Laboratory data

In the laboratory, Na0.408Ca0.592Al1.592Si2.408O8 (at 589 nm, low plagioclase (labradorite), greatest principal value) shows a refractive index of 1.6.

According to lab measurements, NaClO3 (at 257 nm) has a refractive index of 1.6.

According to lab measurements, Na3Ca(CO3)Si3Al3O12(H2O) (at 589 nm, cancrinite, in the basal plane) has a refractive index of 1.6.

According to lab measurements, Ta2O5 (amorphous, film, 22.6 nm sol-gel film, UV-irradiated at 350 C) has a refractive index of 2.1.

In the laboratory, NH4Fe3(SO4)2(OH)6 (at 589 nm, ammoniojarosite, along c) shows a refractive index of 1.8.

In the laboratory, (NH4)2Mg(SO4)2(H2O)6 (at 589 nm, boussingaulite, middle principal value) shows a refractive index of 1.5.

According to lab measurements, KAl3Si3O10(OH)2 (at 589 nm, muscovite, least principal value) has a refractive index of 1.6.

According to lab measurements, LiYF4 (Nd-doped, in the basal plane, 298 K) has a refractive index of 1.4.

In the laboratory, ZnPu(NO3)6(H2O)8 (at 589 nm, least principal value) shows a refractive index of 1.6.

In the laboratory, InAs (extrapolated to infinite wavelength) shows a refractive index of 3.8.

According to lab measurements, (NH4)2Ca5(SO4)6(H2O)1 (at 589 nm, least principal value) has a refractive index of 1.6.

According to lab measurements, ZnSO4(H2O)7 has a refractive index of 1.5.

According to lab measurements, (NPF2)3 (at 589 nm, middle principal value) has a refractive index of 1.4.

According to lab measurements, LiNbO3 (along c) has a refractive index of 2.2.

In the laboratory, CaSiO3 (P-1, at 589 nm, α, middle principal value) shows a refractive index of 1.6.

According to lab measurements, SiO2 (amorphous, at 589 nm, fused quartz, quartz fibre, >99.95% silica, 296 K) has a refractive index of 1.5.

In the laboratory, Ba2Si3O8 (at 589 nm, orthorhombic, greatest principal value) shows a refractive index of 1.6.

In the laboratory, SiO2 (quartz, mean value) shows a refractive index of 1.5.

In the laboratory, Na3Sr(PO4)(CO3) (P21, at 589 nm, crawfordite, least principal value) shows a refractive index of 1.5.

According to lab measurements, TiO2 (at 2000 nm) has a refractive index of 2.4.

According to lab measurements, SiC (at 691 nm, β) has a refractive index of 2.6.

According to lab measurements, TbCl3(H2O)6 (at 589.3 nm, monoclinic, least principal value) has a refractive index of 1.6.

In the laboratory, Na0.75Ca0.25Al1.25Si2.75O8 (at 589 nm, plagioclase (oligoclase), natural, An25, least principal value) shows a refractive index of 1.5.

In the laboratory, Na2Mg3Si6O16(H2O)8 (at 589 nm, loughlinite, single value) shows a refractive index of 1.5.